Laboratory data

As measured, Fe (298 K) is found to have a magnetic anisotropy constant of 0.048 MJ/m³.
As measured, Gd (P63/mmc, hcp, 0 K) is found to have a magnetic anisotropy constant of -0.075 MJ/m³.
As measured, Mg0.075Ti0.51Fe2.415O4 (Fd-3m, spinel, natural crystal, 298 K) is found to have a magnetic anisotropy constant of -0.00096 MJ/m³.
As measured, Mn0.98Fe1.99O4 (K1, 290 K) is found to have a magnetic anisotropy constant of -0.00407 MJ/m³.
As measured, NiFe2O4 (cubic ferrite, 293 K) is found to have a magnetic anisotropy constant of -0.00627 MJ/m³.
As measured, CrBr3 (hexagonal, K1, 1.5 K) is found to have a magnetic anisotropy constant of 0.094 MJ/m³.
Co (total uniaxial anisotropy energy, c axis easy) was studied experimentally, and its magnetic anisotropy constant equals 0.6 MJ/m³.
Y1.2Ca0.75Sm0.3Tm0.75Fe4.25Ge0.75O12 (Ia-3d, film, garnet, growth-induced uniaxial Ku, epitaxial film, 1.09 um thick) was studied experimentally, and its magnetic anisotropy constant equals 0.00312 MJ/m³.
CrO2 (film, effective constant of 200 nm epitaxial film, 298 K) was studied experimentally, and its magnetic anisotropy constant equals 0.011 MJ/m³.
As measured, BaFe18O27 (W-type, uniaxial Ku1, 293 K) is found to have a magnetic anisotropy constant of 0.3 MJ/m³.
As measured, Ni0.737Mn0.263 (K1, 298 K) is found to have a magnetic anisotropy constant of 0.0033 MJ/m³.
Mn5Ge3 (hexagonal, K1, 298 K) was studied experimentally, and its magnetic anisotropy constant equals 0.03 MJ/m³.
Gd (uniaxial Ku1, 4.2 K) was studied experimentally, and its magnetic anisotropy constant equals -0.12 MJ/m³.
Co (film, hcp, approximate; first-order uniaxial constant, demagnetisation corrected, 100 nm textured film on Pt, 298 K) was studied experimentally, and its magnetic anisotropy constant equals 0.4 MJ/m³.
As measured, Fe0.5Ni0.5 (K1, 473 K) is found to have a magnetic anisotropy constant of 0.0025 MJ/m³.
Fe1.71Co0.29P (hexagonal, metastable phase, Fe:Co 85:15 by weight) was studied experimentally, and its magnetic anisotropy constant equals 0.31 MJ/m³.
As measured, Y3Fe4.97Co0.03O12 (Ia-3d, garnet, 293 K) is found to have a magnetic anisotropy constant of 0.001463 MJ/m³.
Gd26Fe74 (amorphous, film, perpendicular anisotropy of film) was studied experimentally, and its magnetic anisotropy constant equals 0.025 MJ/m³.
As measured, Y2Fe14B (K1, 293 K) is found to have a magnetic anisotropy constant of 1.15 MJ/m³.
As measured, MgFe2O4 (Fd-3m, spinel, K1, 298 K) is found to have a magnetic anisotropy constant of -0.0025 MJ/m³.
Co (hcp, 298 K) was studied experimentally, and its magnetic anisotropy constant equals 0.41 MJ/m³.
As measured, Fe3O4 (magnetite, K1, synthetic crystal, 298 K) is found to have a magnetic anisotropy constant of -0.0127 MJ/m³.
As measured, Ni (Fm-3m, fcc, K1, 77 K) is found to have a magnetic anisotropy constant of -0.0842 MJ/m³.
As measured, Pr2Fe14B (298 K) is found to have a magnetic anisotropy constant of 5.6 MJ/m³.
CuFe2O4 (K1, 77 K) was studied experimentally, and its magnetic anisotropy constant equals -0.0206 MJ/m³.
Co77Cr23 (P63/mmc, film, hcp, 50 nm thick film, 298 K) was studied experimentally, and its magnetic anisotropy constant equals 0.0675 MJ/m³.
As measured, BaCoFe17O27 (P63/mmc, W-type hexaferrite, K1, 290 K) is found to have a magnetic anisotropy constant of 0.021 MJ/m³.
Co0.8Fe2.2O4 was studied experimentally, and its magnetic anisotropy constant equals 0.39 MJ/m³.
As measured, Li0.55Fe2.45O4 (ordered, 77 K) is found to have a magnetic anisotropy constant of -0.0127 MJ/m³.
Mn0.31Zn0.39Fe2.3O4 (295 K) was studied experimentally, and its magnetic anisotropy constant equals -0.0002 MJ/m³.
Dy (hexagonal, 0 K) was studied experimentally, and its magnetic anisotropy constant equals -55 MJ/m³.
As measured, MnBi (hexagonal) is found to have a magnetic anisotropy constant of 1.16 MJ/m³.